Reported measurements

According to lab measurements, BaTiO3 (sample density 5.5 g/cm3, 293 K) has a longitudinal speed of sound of 5.65 km/s.
According to lab measurements, Ge (Fd-3m, diamond, along [100]) has a longitudinal speed of sound of 4.92 km/s.
In the laboratory, Mg2SiO4 (wadsleyite) shows a longitudinal speed of sound of 9.69 km/s.
According to lab measurements, Al2O3 (sapphire, along about 58 deg to c) has a longitudinal speed of sound of 10.9 km/s.
According to lab measurements, Zn4Si2O7(OH)2(H2O) (hemimorphite, isotropic aggregate, Hill average from single-crystal moduli) has a longitudinal speed of sound of 5.6 km/s.
In the laboratory, NaCl shows a longitudinal speed of sound of 4.47 km/s.
In the laboratory, NaAlSi2O6 (jadeite) shows a longitudinal speed of sound of 8.7 km/s.
According to lab measurements, Mo has a longitudinal speed of sound of 6.45 km/s.